[measured] MnS0.5Se0.5 (Fm-3m, NaCl type): unit cell = a = 5.346 Å
[measured] YBa2Cu3O7 (powder, orthorhombic, slightly oxygen-deficient O7-delta): unit cell = a = 3.822 Å, b = 3.891 Å, c = 11.677 Å
[measured] EuTiO2.85H0.15 (cubic perovskite): unit cell = a = 3.909 Å
[measured] MnU3O10 (pseudo-hexagonal, alpha-UO3 type pseudo-cell, 1/4 formula unit): unit cell = a = 3.79 Å, c = 4.14 Å
[measured] Sr(Ni0.5W0.5)O3 (tetragonal perovskite): unit cell = a = 7.86 Å, c = 7.91 Å
[measured] RbFeF4 (α, orthorhombic, 298 K): unit cell = b = 6.24 Å
[measured] Mn5B2P (tetragonal): unit cell = a = 5.54 Å, c = 10.49 Å
[measured] (LaCo)0.01(NaNb)0.99O3 (powder): unit cell = a = 5.51 Å, b = 5.554 Å, c = 15.505 Å
[measured] Ti (ω): unit cell = a = 4.625 Å, c = 2.813 Å
[measured] CaAl2SiO6 (diopside): unit cell = a = 9.615 Å, b = 8.661 Å, c = 5.272 Å
[measured] Fe (Im-3m, α (bcc)): unit cell = a = 2.865 Å
[measured] SnO2 (P42/mnm, rutile): unit cell = a = 4.735 Å